Measured properties

When Nb3Al0.95Be0.05 (Pm-3n, A15) is measured, the superconducting temperature is 19.6 K.